Measured properties

Measurements on LiInSe2 (d32, fundamental 2.1-2.45 um) yield a second-harmonic coefficient of 7.8 pm/V.
Measurements on BaB2O4 (β, d22) yield a second-harmonic coefficient of -2.2 pm/V.
Measurements on GaAs (d36 (= d14 = d25)) yield a second-harmonic coefficient of 90.1 pm/V.
Measurements on AgI (at 1318 nm, hexagonal, d31) yield a second-harmonic coefficient of 8.2 pm/V.
By experiment, one obtains for KNbO3 (orthorhombic, d32) a second-harmonic coefficient of -13.7 pm/V.
By experiment, one obtains for K3Li2Nb5O15 (at 1064.2 nm, d33, measured relative to quartz d11) a second-harmonic coefficient of 10.5 pm/V.
By experiment, one obtains for LiNbO3 (at 1152 nm, trigonal, d31) a second-harmonic coefficient of -5.14 pm/V.
Measurements on BaTiO3 (at 1058 nm, d33, 298 K) yield a second-harmonic coefficient of 5.5 pm/V.
Measurements on KNbO3 yield a second-harmonic coefficient of -19.5 pm/V.
Measurements on AgGaS2 (at 10600 nm, d36, measured relative to GaAs d36) yield a second-harmonic coefficient of 11.1 pm/V.
Measurements on LiIO3 (d31) yield a second-harmonic coefficient of 5.4 pm/V.
Measurements on CuInS2 (at 10600 nm, d36) yield a second-harmonic coefficient of 10.6 pm/V.